compound	reflectance (experimental) [%]
Ag (at 250 nm, polished, near-normal incidence)	25